Reported measurements

compound	Vickers hardness (experimental) [kgf/mm²]
CuFeS2 (I-42d, chalcopyrite, 100 g load, polished with diamond on lead lap)	206
Cu5FeS4 (bornite, natural mineral, mean)	103